Measured properties

Q: What Curie temperature has been measured for Fe0.45Ni0.10Pt0.45 (P4/mmm, film, L1_0)?
A: 690 K.

Task: give the experimental result for Ge0.5Mn0.5Te.
Answer: Curie temperature 167 K

Q: What Curie temperature has been measured for Tl2Mn2O7 (Fd-3m, pyrochlore)?
A: 123 K.

Q: What Curie temperature has been measured for La0.74Pb0.26MnO3 (first of two determination methods)?
A: 328 K.

Q: What Curie temperature has been measured for GdFe2?
A: 782 K.

Task: give the experimental result for GdNi (Cmcm, CrB type).
Answer: Curie temperature 70 K

Q: What Curie temperature has been measured for La0.7Ca0.3MnO3 (perovskite, approximate)?
A: 220 K.

Task: give the experimental result for La0.7Sr0.3Mn0.9Sn0.1O3.
Answer: Curie temperature 228 K

Q: What Curie temperature has been measured for CrS1.17 (trigonal, ferrimagnetic; antiferromagnetic below 153 K)?
A: 307 K.

Task: give the experimental result for CrI3 (monolayer, mechanically exfoliated).
Answer: Curie temperature 45 K

Q: What Curie temperature has been measured for Na5Co3F14 (chiolite type)?
A: 108 K.

Task: give the experimental result for La0.67Pb0.33MnO3 (ceramic).
Answer: Curie temperature 347 K

Q: What Curie temperature has been measured for Ho (to bunched cone structure)?
A: 20 K.

Task: give the experimental result for Ni50Mn18.75Cu6.25Ga25 (first-order, coincides with martensitic transformation).
Answer: Curie temperature 315 K

Task: give the experimental result for La0.80Ca0.20MnO3 (orthorhombic).
Answer: Curie temperature 198 K

Q: What Curie temperature has been measured for Fe76Al24 (approximate value)?
A: 770 K.